Experimental results

| composition | refractive index, measured |
|---|---|
| TlI0.543Br0.457 (at 580 nm, 298 K) | 2.6 |
| Mg(B3O5)2 (at 589 nm, greatest principal value) | 1.5 |